Values from experiment

Q: What standard entropy has been measured for CrN (Fm-3m, 298 K)?
A: 37.4 J/(mol K).